Measured properties

When Gd (300 K) is measured, the elastic constant C12 is 25.59 GPa. Researchers measured Ta (bcc) and found that its elastic constant C12 is 161 GPa. When In (adiabatic, 298 K) is measured, the elastic constant C12 is 40.1 GPa. Researchers measured W (300 K) and found that its elastic constant C12 is 204 GPa. When Eu3Fe5O12 (garnet, 300 K) is measured, the elastic constant C12 is 107 GPa. Researchers measured Nb and found that its elastic constant C12 is 133.19 GPa. Researchers measured InSb and found that its elastic constant C12 is 33.51 GPa. When Y3Al5O12 is measured, the elastic constant C12 is 106.4 GPa. Researchers measured CsI (Pm-3m, CsCl structure, adiabatic, 298 K) and found that its elastic constant C12 is 7.1 GPa. When NaCl (4 K) is measured, the elastic constant C12 is 11.92 GPa. Researchers measured Al2O3 (R-3c, sapphire (corundum), 298 K) and found that its elastic constant C12 is 160 GPa. Researchers measured BaF2 (cubic, 298 K) and found that its elastic constant C12 is 41.57 GPa.